When Mg (P63/mmc, polycrystal, hcp, 293 K) is measured, the linear thermal expansion coefficient is 25.2 10⁻⁶/K.
When SiO2 (amorphous, quartz glass, 273 to 573 K) is measured, the linear thermal expansion coefficient is 0.55 10⁻⁶/K.